Measured properties

Researchers measured Si2Cl6 and found that its melting point is -1 °C.